Laboratory data

formula & method & solid solubility [per cm³] \\
\hline
Ge (maximum (retrograde), equilibrium, for Al) & experiment & 4e+20 \\
Si (some tabulated values extrapolated from lower temperatures, for Ga, 1473 K) & experiment & 4e+19 \\
Si (maximum, for B) & experiment & 2e+20 \\
Si (for Li, 1373 K) & experiment & 6e+19 \\
Si (maximum, for V) & experiment & 5e+15 \\
Si (for Fe, 1253 K) & experiment & 2.7e+14 \\
SiC (P63mc, (0001) face, 6H, silicon face, for Al, 2498 K) & experiment & 8e+20 \\
InP (maximum Zn concentration in diffusion profile, undoped host, for Zn, 773 K) & experiment & 1e+19 \\
Si (maximum equilibrium, for In) & experiment & 8e+17 \\
InAs (co-doping, Zn/Se = 3:1, for Zn + Se, 1123 K) & experiment & 3.1e+20 \\
GaAs (film, electrically active limit, MBE-grown, for Si, 853 K) & experiment & 5.6e+18 \\
Si (total Ag, including trapped atoms, for Ag, 1297 K) & experiment & 8.1e+14 \\
SiC (P63mc, (0001) face, 6H, silicon face, for Ga, 2273 K) & experiment & 1.7e+19 \\
Si (maximum, for As) & experiment & 1.8e+21 \\